Values from experiment

## KH
Measured results
formation enthalpy: -58 kJ/mol

## Fe4N (298 K)
Measured results
formation enthalpy: -11 kJ/mol

## Na4UO5 (weighted average, selected value, 298.15 K)
Measured results
formation enthalpy: -2460 kJ/mol

## LiOH (tetragonal, 298 K)
Measured results
formation enthalpy: -485 kJ/mol